[measured] Y3Al5O12 (Ia-3d, ceramic, garnet, Nd-doped laser ceramic): bulk modulus = 178.2 GPa
[measured] Nb3Sn (A15, adiabatic, 35 K): bulk modulus = 165 GPa
[measured] CaMg(CO3)2 (dolomite, isothermal, pressure derivative assumed 4): bulk modulus = 94 GPa
[measured] Sn19.3Cu4.7P22I8 (298 K): bulk modulus = 57 GPa
[measured] Mo2N: bulk modulus = 301 GPa
[measured] Xe (solid): bulk modulus = 3.65 GPa
[measured] Zr0.897Y0.206O2.103 (Fm-3m, fluorite, adiabatic, 298 K): bulk modulus = 173 GPa
[measured] Ce (298 K): bulk modulus = 20.8 GPa
[measured] GaN: bulk modulus = 188 GPa
[measured] MgO: bulk modulus = 169 GPa
[measured] K (adiabatic, 255.8 K): bulk modulus = 3.394 GPa
[measured] CaMg(CO3)2 (dolomite): bulk modulus = 94 GPa
[measured] W (from single-crystal elastic constants, 2073 K): bulk modulus = 280.2 GPa
[measured] Mg2SiO4 (spinel, VRH aggregate from single-crystal moduli, 298 K): bulk modulus = 184 GPa
[measured] KI (isothermal, 275 K): bulk modulus = 11.6 GPa
[measured] SiC (ceramic, armour-grade tile, density 3.152 g/cm3): bulk modulus = 214 GPa